Experiment gives Fe2F5(H2O)7 (Fe2+ in Fe(OH2)6 octahedra, relative to metallic iron at RT, for Fe, 76 K) an isomer shift of 1.333 mm/s.
Experiments find that Fe7Si8O22(OH)2 (grunerite, relative to Fe foil, Fe2+ at M(4), for Fe, 298 K) has an isomer shift of 1.07 mm/s.
Experiment gives CaTeO4 (against 125I/Cu, for Te, 80 K) an isomer shift of -0.97 mm/s.
Experiments find that Y2FeSbO7 (Fd-3m, powder, pyrochlore, relative to alpha-Fe; main doublet, 95.5% area, for Fe, 298 K) has an isomer shift of 0.38 mm/s.
Experiment gives EuF3 (151Eu, anhydrous, against EuF3.2H2O, for Eu) an isomer shift of -0.052 mm/s.
Experiment gives K3Fe(CN)5CO (relative to metallic Fe, for Fe, 298 K) an isomer shift of -0.1 mm/s.
Experiments find that Na3H2IO6 (129I, relative to ZnTe source, for I) has an isomer shift of -3.35 mm/s.
Experiments find that FeN0.27 (film, ε, relative to iron film; Fe site with 2 N neighbours; average composition, for Fe, 298 K) has an isomer shift of 0.25 mm/s.